Reported measurements

- MgFe2O4 (Fd-3m, spinel): density (experimental) 4520 kg/m³
- AlPO4: density (experimental) 2620 kg/m³
- Zn (polycrystal, 600 K): density (experimental) 6940 kg/m³
- CaCO3 (Pnma, aragonite): density (experimental) 2950 kg/m³